Measured properties

CuAlSe2 (direct, 298 K) was studied experimentally, and its band gap equals 2.72 eV.
PbS (infrared detector material) was studied experimentally, and its band gap equals 0.42 eV.
As measured, CuInSe2 (300 K) is found to have a band gap of 1.02 eV.
As measured, InAs (direct, near 0 K, 0 K) is found to have a band gap of 0.42 eV.
As measured, MgO (Fm-3m, rocksalt, direct) is found to have a band gap of 7.8 eV.
Mg3Bi2 (amorphous, film) was studied experimentally, and its band gap equals 0.15 eV.
TlBr0.3I0.7 was studied experimentally, and its band gap equals 2.3 eV.
As measured, InSb is found to have a band gap of 0.17 eV.
As measured, CuInS2 (free exciton A energy plus exciton binding energy, photoluminescence, 4.2 K) is found to have a band gap of 1.55 eV.
CuCl (F-43m, zincblende) was studied experimentally, and its band gap equals 3.31 eV.
As measured, GaAs (F-43m, zincblende, direct) is found to have a band gap of 1.41 eV.
As measured, SiC (F-43m, 3C, indirect, optical absorption, 4 K) is found to have a band gap of 2.42 eV.